Measured properties

According to lab measurements, ZnS (hexagonal (6mm)) has a piezoelectric coefficient e33 of 0.272 C/m².
According to lab measurements, Ba0.4Na0.2NbO3 (mm2) has a piezoelectric coefficient e33 of 4.15 C/m².
In the laboratory, LiTaO3 shows a piezoelectric coefficient e33 of 2 C/m².
In the laboratory, Ba0.917Ca0.083TiO3 (ceramic, poled, transversely isotropic) shows a piezoelectric coefficient e33 of 13.5 C/m².
In the laboratory, ZnO (P63mc, wurtzite) shows a piezoelectric coefficient e33 of 1.14 C/m².
According to lab measurements, Al0.97Sc0.03N (film, c-axis textured film) has a piezoelectric coefficient e33 of 1.66 C/m².
According to lab measurements, PbTiO3 (ceramic, tetragonal, poled ceramic with small amounts of dopants) has a piezoelectric coefficient e33 of 6.5 C/m².
In the laboratory, CdS (P63mc, wurtzite) shows a piezoelectric coefficient e33 of 0.385 C/m².